UN (298 K) by measurement -> thermal conductivity 17 W/(m K)
SiC (ceramic, hot isostatically pressed, dense, 1073 K) by measurement -> thermal conductivity 55 W/(m K)
Si (polycrystal, dense, fine-grained, typical value, 1273 K) by measurement -> thermal conductivity 26 W/(m K)
Zr (98% purity, 20 K) by measurement -> thermal conductivity 44 W/(m K)
U (α, 293 K) by measurement -> thermal conductivity 29.3 W/(m K)
Yb0.19Co4Sb12 (skutterudite, n-type, 600 K) by measurement -> thermal conductivity 3.8 W/(m K)
TiO2 (along c, 273 K) by measurement -> thermal conductivity 13 W/(m K)
SiC (cubic, CVD material, 1600 K) by measurement -> thermal conductivity 34.6 W/(m K)
SiO2 (quartz, in the basal plane, 255.4 K) by measurement -> thermal conductivity 7.44 W/(m K)
Ni0.7488Al0.2512 (polycrystal, nominal composition, 300 K) by measurement -> thermal conductivity 31.31 W/(m K)
(PbSe)0.99(WSe2)5 (film, misfit-layered intergrowth, turbostratically disordered, m=1 n=5 intergrowth, along c) by measurement -> thermal conductivity 0.06 W/(m K)
Mg (polycrystal, 298 K) by measurement -> thermal conductivity 167 W/(m K)
Sr0.985La0.015TiO3 (lattice part, La-doped n-type, 298 K) by measurement -> thermal conductivity 12 W/(m K)
InSb (1e+17 carriers per cm³, n-type, 273 K) by measurement -> thermal conductivity 18 W/(m K)
Er3Al5O12 (Ia-3d, garnet, 300 K) by measurement -> thermal conductivity 7.6 W/(m K)
Ti4AlN2.9 (413 MAX phase, 1300 K) by measurement -> thermal conductivity 20 W/(m K)
ZnS (ceramic) by measurement -> thermal conductivity 15.4 W/(m K)
Pb (573 K) by measurement -> thermal conductivity 31.1 W/(m K)
KH2PO4 (tetragonal, in the basal plane, 298 K) by measurement -> thermal conductivity 1.76 W/(m K)
V (298 K) by measurement -> thermal conductivity 31.1 W/(m K)
Cu6Ge2SnSe9 (F-43m, B3) by measurement -> thermal conductivity 2.97 W/(m K)
Y3Al5O12 (ceramic, 1.1% Nd-doped, transparent ceramic, 473 K) by measurement -> thermal conductivity 6.8 W/(m K)
SiC (ceramic, commercial material, 293 K) by measurement -> thermal conductivity 84 W/(m K)
Ta by measurement -> thermal conductivity 53.5 W/(m K)